Platinum silicide (PtSi) is a metal, with no band gap.

UPtGa is a metal, with no band gap.